BaNi2P2 has no band gap: it is a metal. UNi2 is a metal, with no band gap.